{"formula": "Zn2SiO4 (at 589 nm, willemite, least principal value)", "source": "lab-measured", "refractive index": 1.7}
{"formula": "K2Co(SO4)2(H2O)6 (at 589 nm, Tutton's salt, least principal value)", "source": "lab-measured", "refractive index": 1.5}
{"formula": "Ni (at 632.8 nm)", "source": "lab-measured", "refractive index": 2}
{"formula": "LiTaO3 (n0)", "source": "lab-measured", "refractive index": 2.2}